Reported measurements

Measurements on B (amorphous) yield a heat capacity of 12.97 J/(mol K).
Measurements on Au (298.15 K) yield a heat capacity of 25.33 J/(mol K).
By experiment, one obtains for NaI (273 K) a heat capacity of 52.4 J/(mol K).
Measurements on Cr(NO3)3(H2O)9 (298 K) yield a heat capacity of 457 J/(mol K).
Measurements on BaSO4 (Pnma, barite, 298 K) yield a heat capacity of 101.75 J/(mol K).
Measurements on Al (Fm-3m, fcc, 293 K) yield a heat capacity of 25.1 J/(mol K).
By experiment, one obtains for Si (labelled c_v in source, 293 K) a heat capacity of 19.7 J/(mol K).
Measurements on Be (293 K) yield a heat capacity of 17.03 J/(mol K).
By experiment, one obtains for KIO3 (298 K) a heat capacity of 106 J/(mol K).
Measurements on BaO (298 K) yield a heat capacity of 47.8 J/(mol K).
Measurements on Re (P63/mmc, hcp, 298 K) yield a heat capacity of 27.1 J/(mol K).
By experiment, one obtains for V (mean over 0-100 C, 273 to 373 K) a heat capacity of 25.5 J/(mol K).
By experiment, one obtains for Pr (hexagonal close packed, 298 K) a heat capacity of 27.2 J/(mol K).
By experiment, one obtains for Tl (P63/mmc, hcp, 293 K) a heat capacity of 26.53 J/(mol K).
By experiment, one obtains for Fe7Se8 (α, 298 K) a heat capacity of 442.1 J/(mol K).
Measurements on Pb (fcc, 293 K) yield a heat capacity of 26.8 J/(mol K).
Measurements on Cs2SO4 (Pnma, II, 298.15 K) yield a heat capacity of 135.14 J/(mol K).
Measurements on Se (amorphous, 298 K) yield a heat capacity of 29.3 J/(mol K).
By experiment, one obtains for SiC (α, 300 K) a heat capacity of 27.6 J/(mol K).
Measurements on Cu0.5Ni0.5 (nominal 50/50 alloy) yield a heat capacity of 24 J/(mol K).
By experiment, one obtains for V2O3 (R-3c, karelianite, 298 K) a heat capacity of 103.29 J/(mol K).
Measurements on ZrSiO4 (zircon) yield a heat capacity of 101 J/(mol K).
By experiment, one obtains for Ag2O (Pn-3, 298 K) a heat capacity of 65.9 J/(mol K).
By experiment, one obtains for Ir (298.15 K) a heat capacity of 24.979 J/(mol K).